Values from experiment

As measured, BaCa(CO3)2 (P21/m, at 589 nm, barytocalcite, least principal value) is found to have a refractive index of 1.5.
RbTiOAsO4 (at 633 nm, greatest principal value) was studied experimentally, and its refractive index equals 1.9.
K2MnF5 (at 486 nm, middle principal value) was studied experimentally, and its refractive index equals 1.4.
LiNbO3 (at 590 nm, trigonal, in the basal plane) was studied experimentally, and its refractive index equals 2.3.